Laboratory data

Q: What refractive index has been measured for MgF2 (ceramic, at 3000 nm, hot pressed)?
A: 1.364.

Task: give the experimental result for Mg(UO2)2(AsO4)2(H2O)10 (P42/n, at 589 nm, novacekite II, natural, anomalously biaxial, least principal value).
Answer: refractive index 1.62

Q: What refractive index has been measured for S (at 589 nm, orthorhombic, single value)?
A: 2.04.

Task: give the experimental result for Pb2UO2(CO3)3 (at 589 nm, widenmannite).
Answer: refractive index 1.905

Q: What refractive index has been measured for Ba(UO2)4(PO4)2(OH)4(H2O)8 (Cmcm, at 589 nm, bergenite, greatest principal value)?
A: 1.695.

Task: give the experimental result for RbCa(VO3)3(H2O)5 (at 589 nm, orthorhombic, middle principal value).
Answer: refractive index 1.755

Task: give the experimental result for CaMn(SiO3)2(OH)(H2O)2 (at 589 nm, ruizite, middle principal value).
Answer: refractive index 1.715

Task: give the experimental result for SiO2 (amorphous, at 3000 nm, typical fused quartz, 298 K).
Answer: refractive index 1.418

Task: give the experimental result for GaP (at 248 nm).
Answer: refractive index 3.661

Task: give the experimental result for CsAl(SO4)2(H2O)12 (at 589 nm).
Answer: refractive index 1.45

Q: What refractive index has been measured for SiO2 (at 10000 nm, quartz, along c)?
A: 2.571.

Task: give the experimental result for K3UF7 (at 589 nm, greatest principal value).
Answer: refractive index 1.426

Task: give the experimental result for AgCl (at 500 nm).
Answer: refractive index 2.097

Q: What refractive index has been measured for Mg2TiO4 (at 589 nm, cubic)?
A: 1.959.

Task: give the experimental result for Cu (at 193 nm).
Answer: refractive index 0.97

Q: What refractive index has been measured for Na0.4Ca0.6Al1.6Si2.4O8 (at 589 nm, labradorite, greatest principal value)?
A: 1.567.

Q: What refractive index has been measured for BaF2 (infrared window material)?
A: 1.42.

Q: What refractive index has been measured for KH2PO4 (at 633 nm)?
A: 1.5095.

Q: What refractive index has been measured for CaWO4 (at 589 nm, scheelite, along c)?
A: 1.9375.

Q: What refractive index has been measured for Na3MoCl6 (grain section value, greatest principal value)?
A: 1.662.

Task: give the experimental result for NaBa3Mn4Si6O19(OH)3 (Pnma, at 578 nm, strakhovite, greatest principal value).
Answer: refractive index 1.871

Task: give the experimental result for SiC (at 589 nm, moissanite, greatest principal value).
Answer: refractive index 2.691

Q: What refractive index has been measured for GaAs (at 37100 nm, at reststrahlen peak of K, approximate)?
A: 6.6.

Q: What refractive index has been measured for ZnSe (polycrystal, at 540 nm)?
A: 2.6754.